Experimental results

composition, source, isomer shift [mm/s]
"Fe0.958C0.042 (martensite, vs alpha-Fe; Fe without nn or nnn C, for Fe, 298 K)", experimental, 0.01
"FeZnF5(H2O)7 (relative to Fe metal, for Fe, 293 K)", experimental, 0.41
"EuSn3 (against Eu2O3, for Eu, 4.2 K)", experimental, -11
"Ca2.8Fe0.7Al1.3Si3O12 (Ia-3d, garnet, relative to Fe; octahedral Fe3+, for Fe, 298 K)", experimental, 0.39